When GaAs (electron-irradiated, unannealed, 300 K) is measured, the zone-centre LO phonon is 292 cm⁻¹.

When NaBr (Fm-3m, NaCl type) is measured, the zone-centre LO phonon is 202 cm⁻¹.

Researchers measured GaAs (approximate peak position, 298 K) and found that its zone-centre LO phonon is 292 cm⁻¹.

Researchers measured ZnS0.330Se0.670 (lower-frequency of two LO modes) and found that its zone-centre LO phonon is 242 cm⁻¹.

Researchers measured BeO (P63mc, wurtzite, E1) and found that its zone-centre LO phonon is 1095 cm⁻¹.

When Al0.2Ga0.8N (film, A1, strained on GaN, along c) is measured, the zone-centre LO phonon is 775.8 cm⁻¹.

Researchers measured SiC (cubic, 298 K) and found that its zone-centre LO phonon is 972.2 cm⁻¹.

Researchers measured AlN (film, h-AlN, E1, nanocrystalline film deposited at 800 C) and found that its zone-centre LO phonon is 920 cm⁻¹.

Researchers measured NiO (300 K) and found that its zone-centre LO phonon is 613 cm⁻¹.

Researchers measured KBr (Fm-3m, NaCl type) and found that its zone-centre LO phonon is 160 cm⁻¹.

When ZnO (film, A1, film on Si, 298 K) is measured, the zone-centre LO phonon is 575 cm⁻¹.

When YbS (Fm-3m) is measured, the zone-centre LO phonon is 272 cm⁻¹.

When ZnTe (F-43m, zincblende, 300 K) is measured, the zone-centre LO phonon is 205 cm⁻¹.

When ZnS (P63mc, wurtzite) is measured, the zone-centre LO phonon is 348 cm⁻¹.

When Al0.18Ga0.82As (GaAs-like mode) is measured, the zone-centre LO phonon is 283.4 cm⁻¹.

Researchers measured InAs (bulk) and found that its zone-centre LO phonon is 237 cm⁻¹.

Researchers measured ZnS (film, approximate, sputtered, O content below 1%, 298 K) and found that its zone-centre LO phonon is 347 cm⁻¹.

When KI (Fm-3m, NaCl structure, 298 K) is measured, the zone-centre LO phonon is 135 cm⁻¹.

Researchers measured PbTe (Fm-3m, NaCl type) and found that its zone-centre LO phonon is 112 cm⁻¹.

Researchers measured GaN (wurtzite, A1) and found that its zone-centre LO phonon is 737 cm⁻¹.

Researchers measured PbSe and found that its zone-centre LO phonon is 135 cm⁻¹.

Researchers measured UO2 (fluorite) and found that its zone-centre LO phonon is 555 cm⁻¹.

Researchers measured Cd0.95Zn0.05Te (main mode of mixed crystal, 80 K) and found that its zone-centre LO phonon is 171.8 cm⁻¹.